Reported measurements

formula	bond length (lab-measured) [Å]
SrTiO3 (perovskite, for Sr-O)	2.76
USi2 (α, for Si-Si)	2.29
H2O (P63/mmc, ice Ih, hydrogen-bonded O...O distance, one neighbour along c, for O-O, along c)	2.752
NH4SnF3 (mean over 3-coordinate Sn(II), for Sn-F)	2.08
BN (P63/mmc, hexagonal (α-BN), within the layer, for B-N)	1.45
Yb (for Yb-Yb, 298 K)	3.88
N2H6SO4 (P212121, S-O(3), uncorrected for riding motion, for S-O)	1.468
LiGaGe (P63mc, for Ga-Ge)	2.53